Values from experiment

composition & method & formation enthalpy [kJ/mol] \\
\hline
VCl3 (298 K) & experiment & -560.66 \\
POBr3 (298 K) & experiment & -447.3 \\
MgCl2 (298 K) & experiment & -644 \\
KAlSi3O8 (orthoclase, 298 K) & experiment & -3970 \\
Fe2O3(H2O)3 (amorphous) & experiment & -1653 \\
SmI3 & experiment & -643 \\
MoOF4 (monoclinic, 298 K) & experiment & -1310 \\
LiAlO2 (298 K) & experiment & -1188.7 \\